Laboratory data

Ni (1333 K) was studied experimentally, and its grain-boundary energy equals 0.87 J/m². Au (random high-angle boundary, 1273 K) was studied experimentally, and its grain-boundary energy equals 0.38 J/m². Au (general grain boundary) was studied experimentally, and its grain-boundary energy equals 0.36 J/m². As measured, Fe (polycrystal, large-angle boundary, free energy) is found to have a grain-boundary energy of 0.78 J/m². As measured, Pt (general grain boundary, 1573 K) is found to have a grain-boundary energy of 0.66 J/m². As measured, LiF (high-angle boundary, temperature approximate, 873 K) is found to have a grain-boundary energy of 0.4 J/m². As measured, Cu (polycrystal, average grain boundary, in equilibrium with gamma iron, 1273 K) is found to have a grain-boundary energy of 0.59 J/m². Zn (general grain boundary, not twin) was studied experimentally, and its grain-boundary energy equals 0.34 J/m². Fe (Fm-3m, fcc) was studied experimentally, and its grain-boundary energy equals 0.79 J/m². Al (twin boundary) was studied experimentally, and its grain-boundary energy equals 0.075 J/m². As measured, Au (grain boundary, generally at elevated temperature) is found to have a grain-boundary energy of 0.36 J/m².